Values from experiment

compound	hole mobility (experimental) [cm²/(V s)]
Ru0.5Pd0.5Sb3 (Im-3, 1.2e+20 carriers per cm³, skutterudite, p-type, 298 K)	35
InP (p-type, Hall, 290 K)	150
YBa2Cu3O7 (approximate, O7-delta, field parallel to c, in the basal plane, Hall, 100 K)	34
BP (F-43m, sphalerite, low-temperature, 298 K)	70
Bi2Te3 (R-3m, tetradymite)	510
C (Fd-3m, film, diamond, lightly B-doped, higher nitrogen in feed gas, 298 K)	210
ZnTe (291 K)	50
ZnTe (F-43m, zincblende, high-purity, 300 K)	100
Sb2Te3 (film, 2.1e+19 carriers per cm³, 98 nm thick film, 55.5 nm grains, Hall, 298 K)	271
GaN (film, Mg-doped p-type, deuterated and reactivated at 850 C, Hall, 298 K)	7.3
GaAs (8.6e+15 carriers per cm³, p-type, compensated, neutron-transmutation doped, annealed 830 C, Hall, 298 K)	242
BiCuSe0.94Te0.06O (polycrystal, 5.2e+18 carriers per cm³, Hall, 298 K)	3
ZnSe (298 K)	28
Si (lightly doped, typical value, 300 K)	500
Ge (film, 1.3e+16 carriers per cm³, sputter epitaxy film on Si, annealed at 700 C, undoped p-type, Hall)	1180
Ge (highest value obtained, drift, 300 K)	1800
ZnSiAs2 (I-42d, 3e+16 carriers per cm³, chalcopyrite, p-type, 0.1% Li doped, 298 K)	100
GaSb (purest material available, drift, 300 K)	850
GaAs (film, 4.5e+15 carriers per cm³, p-type, not intentionally doped, Hall, 77 K)	3030
Ge (nearly pure, intrinsic, 300 K)	1900
CoP3 (Im-3, polycrystal, 2.7e+19 carriers per cm³, skutterudite, hot-pressed, 97.5% dense, Hall, 298 K)	493
GaAs (sheet mobility of Mg-implanted p-type layer, 2e14 cm-2 at 80 keV, annealed 800 C, Hall)	90
C (Fd-3m, film, 5.9e+13 carriers per cm³, diamond, B-doped, highly oriented film on Si, 300 K)	165
Ge (typical value, 300 K)	1900